composition	unit cell (measured)
Ti0.962Ru0.038 (Im-3m, β (bcc))	a = 3.26 Å
Dy2O3 (monoclinic)	a = 13.97 Å, b = 3.52 Å, c = 8.66 Å
Sm7O6(BO3)(PO4)2 (monoclinic)	a = 6.78 Å, b = 17.4 Å, c = 12.22 Å
AgBiS2 (Fm-3m, NaCl type, cubic, disordered cations, high-temperature phase, 516 K)	a = 5.69 Å
SnNSm3 (Pm-3m, cubic antiperovskite)	a = 4.88 Å
Mg2SiO4 (forsterite)	b = 10.2 Å, c = 5.98 Å
Ca2Mg5Si8O22(OH)2 (tremolite)	a = 9.84 Å, b = 18.05 Å, c = 5.28 Å
Ca1.67Mn0.33(HSiO4)(OH) (poldervaartite)	a = 9.4 Å, b = 9.14 Å, c = 10.54 Å
ReSi1.75 (body-centered orthorhombic, orthorhombic description of slightly triclinic lattice)	a = 3.13 Å, b = 3.14 Å, c = 7.68 Å
Rb (bcc)	a = 5.7 Å
Ca(Fe0.5Ta0.5)O3 (perovskite, monoclinic)	a = 3.89 Å, b = 3.88 Å, c = 3.89 Å
Nb0.88Zr0.12 (polycrystal, bcc, decomposition product in alloy annealed at 700 C, composition inferred)	a = 3.33 Å